Values from experiment

composition & method & magnetic order \\
\hline
Pr2NiO4 (K2NiF4 type) & experiment & antiferromagnetic \\
YbPtBi (F-43m, half-Heusler) & experiment & antiferromagnetic \\
Y(Co0.85Al0.15)2 (Fd-3m, C15 Laves (MgCu2 type)) & experiment & ferromagnetic \\
Mn4N (fcc) & experiment & ferrimagnetic \\
LuCu3Fe4O12 (Pn-3, A-site-ordered quadruple perovskite) & experiment & ferrimagnetic \\
FeBr2 (P-3m1) & experiment & antiferromagnetic \\
TbTiO3 (Pnma) & experiment & ferrimagnetic \\
EuH2 (orthorhombic) & experiment & ferromagnetic \\
La0.6Sr0.4FeO3 (film, G-type, 100 nm epitaxial film on SrTiO3 (001)) & experiment & antiferromagnetic \\
CrO2 (P42/mnm, rutile) & experiment & ferromagnetic \\
ErBa2Cu3O6.87 (YBa2Cu3O7 type, Er moments) & experiment & antiferromagnetic \\
Tb2Co14BH2.1 & experiment & ferrimagnetic \\
NdCo2Ge2 (I4/mmm, CeAl2Si2 type) & experiment & antiferromagnetic \\
ZnV2O4 (I41/amd, tetragonal spinel) & experiment & antiferromagnetic \\
NpFe2 & experiment & ferromagnetic \\
Sc2MnRh5B2 (P4/mbm, ordered Ti3Co5B2 type, metamagnetic in applied field) & experiment & antiferromagnetic \\